Measured properties

In the laboratory, Cs2MoO4 shows a melting point of 957 °C.

In the laboratory, Ba shows a melting point of 726 °C.